According to lab measurements, Mn0.62Ni0.38 (fcc) has a Néel temperature of 400 K.
According to lab measurements, TmFe2O4 has a Néel temperature of 200 K.